In the laboratory, Fe0.95O (wüstite) shows a density of 5.728 g/cm³.

According to lab measurements, H2Se (103 K) has a density of 2.456 g/cm³.

According to lab measurements, BaCo0.5Ti0.5Fe11O19 (powder) has a density of 5.34 g/cm³.

In the laboratory, MgF2 (P42/mnm, sellaite) shows a density of 3.152 g/cm³.

In the laboratory, Al2O3 (hexagonal) shows a density of 3.95 g/cm³.

In the laboratory, Na2Te shows a density of 2.9 g/cm³.

According to lab measurements, La (P63/mmc, α, hcp (A3)) has a density of 6.188 g/cm³.

According to lab measurements, Ca4Al2(SO3)(OH)12(H2O)6 has a density of 2.1 g/cm³.

In the laboratory, BaF2 (293 K) shows a density of 4.884 g/cm³.

According to lab measurements, P (red V, triclinic) has a density of 2.31 g/cm³.

In the laboratory, Na2SiO3 (amorphous, glass, 50 mol% Na2O) shows a density of 2.56 g/cm³.

In the laboratory, Ag (specific gravity, water at 0 C = 1) shows a density of 10.57 g/cm³.

In the laboratory, Si (crystalline, 288 to 293 K) shows a density of 2.34 g/cm³.

According to lab measurements, La (293 K) has a density of 6.189 g/cm³.

According to lab measurements, NH4HCO3 (Pccn, teschemacherite, specific gravity) has a density of 1.57 g/cm³.

According to lab measurements, KAl3(SO4)2(OH)6 (alunite) has a density of 2.67 g/cm³.

In the laboratory, Pt0.7976Ir0.2024 (composition converted from weight percent) shows a density of 21.61 g/cm³.

According to lab measurements, Bi (specific gravity, water at 0 C = 1) has a density of 9.78 g/cm³.

According to lab measurements, Pr2Pb3Sn3S12 (orthorhombic, calculated from lattice parameters) has a density of 5.894 g/cm³.

In the laboratory, TiO2 (rutile, specific gravity) shows a density of 4.2 g/cm³.

According to lab measurements, Ni (approximate average value, 277 K) has a density of 8.9 g/cm³.

In the laboratory, Ag8SiS6 (cubic) shows a density of 6.21 g/cm³.

In the laboratory, Tb (P63/mmc, hcp) shows a density of 8.22 g/cm³.

According to lab measurements, CaWO4 (I41/a, scheelite, specific gravity of natural mineral) has a density of 6.12 g/cm³.